According to lab measurements, Ta (given as specific gravity) has a density of 16.654 g/cm³.
According to lab measurements, Sn (β (tetragonal)) has a density of 7.28 g/cm³.
In the laboratory, Dy (P63/mmc, hcp, 298 K) shows a density of 8.559 g/cm³.
In the laboratory, FeSO4(H2O)5 (P-1, siderotil, calculated from X-ray cell) shows a density of 2.212 g/cm³.
According to lab measurements, Al2O3 (polycrystal, theoretical density, 298 K) has a density of 3.98 g/cm³.
In the laboratory, K (bcc, 293 K) shows a density of 0.88 g/cm³.
According to lab measurements, LuF3 has a density of 8.33 g/cm³.
In the laboratory, CdAl2Te4 (defect chalcopyrite, structure assignment marked uncertain) shows a density of 5.1 g/cm³.
In the laboratory, Sn3O2(OH)2 (hydromarchite) shows a density of 5 g/cm³.
In the laboratory, NaNO3 (soda niter) shows a density of 2.257 g/cm³.
According to lab measurements, NH4VBP2O8(OH) (monoclinic, calculated from X-ray cell) has a density of 2.579 g/cm³.
According to lab measurements, Eu3Fe5O12 (Ia-3d, garnet) has a density of 6.3 g/cm³.
In the laboratory, Zn2MnSiO4(OH)2 (hodgkinsonite) shows a density of 3.9 g/cm³.
In the laboratory, HfSi2 (Cmcm, C49) shows a density of 7.97 g/cm³.
In the laboratory, Co3(AsO4)2(H2O)8 (erythrite) shows a density of 3.149 g/cm³.
According to lab measurements, KMn8O16 (cryptomelane) has a density of 4.3 g/cm³.